Laboratory data

Experiments find that Ti (Im-3m, β (bcc), straight-line Arrhenius fit, for Ti) has an activation energy of diffusion of 1.36 eV.
Experiments find that Pb (bulk solid self-diffusion, for Pb) has an activation energy of diffusion of 1.11 eV.
Experiments find that Ti (β, for H, 923 to 1273 K) has an activation energy of diffusion of 0.29 eV.
Experiments find that Ta (for C, 1723 to 2473 K) has an activation energy of diffusion of 1.7476 eV.
Experiments find that InAs (for Zn) has an activation energy of diffusion of 0.96 eV.
Experiment gives Th (Fm-3m, α, fcc, for C, 1273 to 1473 K) an activation energy of diffusion of 1.6478 eV.
Experiment gives Si (singly negative defect contribution to intrinsic diffusivity, for P) an activation energy of diffusion of 4 eV.
Experiment gives GaAs (for Ag, 700 to 1250 K) an activation energy of diffusion of 2.27 eV.
Experiments find that Ge (interstitial diffusion, for Cu) has an activation energy of diffusion of 0.33 eV.
Experiments find that CeIn3 (Pm-3m, Cu3Au type, jump-frequency activation enthalpy, Cd tracer on In sublattice, In-poor phase boundary, for Cd) has an activation energy of diffusion of 1.3 eV.
Experiment gives Pb (for Sn) an activation energy of diffusion of 1.03 eV.
Experiments find that CsI (for Rb) has an activation energy of diffusion of 1.09 eV.